composition, source, refractive index
"BaTiO3 (average, nominally visible light, 298 K)", experimental, 2.4
"MgF2 (at 200 nm, greatest principal value)", experimental, 1.43
"CdS (P63mc, at 515 nm, wurtzite, along c)", experimental, 2.726
Bi4Si3O12 (at 470 nm), experimental, 2.06